- InP (F-43m, zincblende, direct, 300 K): band gap (lab-measured) 1.4 eV
- YbS (approximate value): band gap (lab-measured) 1.0 eV
- RuP4 (P21/c, powder, r, CdP4 type, thermal gap, twice the resistivity activation energy, resistivity vs temperature, 300 to 500 K): band gap (lab-measured) 0.4 eV
- GaN (hexagonal, 0 K): band gap (lab-measured) 3.5 eV